Experiment gives KO2 a melting point of 535 °C.
Experiments find that Mg2Cu has a melting point of 583 °C.
Experiment gives ThO2 (thorianite) a melting point of 3300 °C.
Experiments find that Kr (fcc) has a melting point of -156 °C.
Experiments find that Pt0.899Ir0.101 has a melting point of 1780 °C.
Experiments find that Ca2SiO4 (approximate; high-temperature polymorph, not larnite) has a melting point of 2130 °C.
Experiment gives Y (β) a melting point of 1525 °C.
Experiments find that AgHgAsS3 (laffittite, incongruent) has a melting point of 428 °C.
Experiments find that Rb2MnF4 has a melting point of 796 °C.
Experiment gives La2Be2O5 (C2/c) a melting point of 1360 °C.
Experiment gives CuCN (monoclinic, melt decomposes) a melting point of 474.5 °C.
Experiment gives Al2O3 (R-3c, polycrystal, α, continuous fibre, >99 wt% Al2O3) a melting point of 2045 °C.
Experiment gives HF (solid) a melting point of -83.2 °C.
Experiment gives Pb3O4 (minium, under oxygen pressure preventing decomposition) a melting point of 830 °C.
Experiments find that La2SnS5 (orthorhombic, incongruent) has a melting point of 1085 °C.
Experiment gives B (β, rhombohedral) a melting point of 2092 °C.
Experiment gives Pt2Sn3 (incongruent) a melting point of 846 °C.
Experiment gives LiAlSi2O6 (β-spodumene, incongruent) a melting point of 1430 °C.
Experiment gives Ni3S2 (incongruent) a melting point of 806 °C.
Experiment gives Na0.33V2O5 (C2/m, powder, β, endothermic peak on heating in air at 10 °C/min) a melting point of 658 °C.
Experiment gives Pb2SO5 (congruent) a melting point of 977 °C.
Experiment gives Rb3SO4F a melting point of 856 °C.
Experiments find that W0.7C0.3 (W2C, congruent) has a melting point of 2795 °C.
Experiments find that Rh5Si3 (incongruent (peritectic)) has a melting point of 1470 °C.